Reported measurements

| composition | spin-orbit splitting of the valence band [eV], lab-measured |
|---|---|
| CdTe (293 K) | 0.89 |